When AlN (film, direct, sputtered at 20% nitrogen, Tauc plot, 298 K) is measured, the optical gap is 5.6 eV. Researchers measured SmTaO4 (monoclinic, diffuse reflectance) and found that its optical gap is 3.7 eV. When GaN (P63mc, film, wurtzite, direct, n-type, on sapphire, optical transmission, 298 K) is measured, the optical gap is 3.4 eV. When Si (film, hydrogenated microcrystalline (uc-Si:H), approximate) is measured, the optical gap is 1.1 eV. Researchers measured ZnSe (F-43m, film, zincblende, 630 nm thick, nanocrystalline, chemical bath deposited, optical absorption) and found that its optical gap is 3.1 eV. When In1.9Co0.1O3 (film, direct, 5 at% Co target, grown on quartz at 400 C in vacuum, Tauc plot) is measured, the optical gap is 4.0 eV. When In2O3 (film, direct, Zn-doped, 6 at.% Zn/In in solution, Tauc plot) is measured, the optical gap is 3.3 eV. When ZnO (film, wurtzite, Ga-doped (GZO), sputtered at room temperature on polyimide) is measured, the optical gap is 3.6 eV. Researchers measured GaInO3 (C2/m, film, β-gallia, tin-doped) and found that its optical gap is 3.3 eV. Researchers measured Cu2Te (approximate, optical) and found that its optical gap is 1.0 eV. Researchers measured GaSb (approximate value, 298 K) and found that its optical gap is 0.7 eV. When LiF (onset of absorption, transparency limit) is measured, the optical gap is 11.9 eV. Researchers measured V2O5 (film, polycrystalline, substrate at 300 C) and found that its optical gap is 2.4 eV. Researchers measured BaTiO3 (bulk) and found that its optical gap is 3.2 eV. When In2O3 is measured, the optical gap is 2.8 eV. When ZnO (P63mc, film, wurtzite, direct, pulsed laser deposited at 600 °C, 5 Hz, Tauc plot) is measured, the optical gap is 3.2 eV. When Cu2S (film, evaporated film on glass, optical absorption, 298 K) is measured, the optical gap is 1.2 eV. Researchers measured MoO3 (film, CVD at 200 C, as-deposited, optical absorption extrapolation) and found that its optical gap is 3.4 eV. When P2O5 (amorphous, UV absorption edge) is measured, the optical gap is 8.6 eV. Researchers measured CdS (film, chemical bath film, annealed in H2, UV-visible transmission) and found that its optical gap is 2.3 eV. When Ag2ZnSiS4 is measured, the optical gap is 3.3 eV. Researchers measured TeO2 (P41212, α) and found that its optical gap is 3.8 eV. When Mg0.36Zn0.64O (P63mc, film, wurtzite, optical transmittance, 298 K) is measured, the optical gap is 4.2 eV. When CdTe (film, doped with 100 ppm Cl, sputtered then annealed) is measured, the optical gap is 1.5 eV.